Laboratory data

W2C (hexagonal densely packed) | experimental | Young's modulus 428 GPa
NaCl (along [111]) | experimental | Young's modulus 32.47 GPa
ZnSe | experimental | Young's modulus 75.4 GPa
Zr0.949Y0.051O1.974 (ceramic, tetragonal, 4.7 wt% yttria, 99% dense, sintered with alumina aid) | experimental | Young's modulus 220 GPa
SiC (polycrystal, β, CVD material) | experimental | Young's modulus 490 GPa
SiO2 (amorphous, fused silica, Corning code 7940 glass) | experimental | Young's modulus 72.4 GPa
CoAl (Pm-3m, B2, 1350 K) | experimental | Young's modulus 225 GPa
H2O (ice, 269 K) | experimental | Young's modulus 9.71 GPa